compound & method & diffusion prefactor D0 [cm²/s] \\
\hline
Fe (Im-3m, α, δ, for Cu, 1127 to 1175 K) & experiment & 25 \\
Pt (for Ag, 1473 to 1873 K) & experiment & 0.13 \\
Ti (Im-3m, β (bcc), low-temperature range of non-Arrhenius data, for Co, 1173 to 1523 K) & experiment & 0.012 \\
Zr (Im-3m, β, bcc, for Zr, 1173 to 1773 K) & experiment & 0.00014 \\